Experiment gives AlN (P63mc, wurtzite, doped p-type, authors advise caution, 290 K) a hole mobility of 14 cm²/(V s).